By experiment, one obtains for Si (Fd-3m, diamond) a Debye temperature of 670 K.